Values from experiment

composition	optical gap (lab-measured) [eV]
LuFe0.85Co0.15O3 (powder, orthorhombic perovskite, UV-visible absorbance)	1.75
Fe2O3 (film, α, indirect Tauc plot, annealed coating on TiO2 nanorods, UV/Vis Tauc plot)	2.09
Ag2In2GeSe6 (100 K)	1.62
WO3 (amorphous, film, anodic film, non-direct transitions, photocurrent spectroscopy, 298 K)	3.05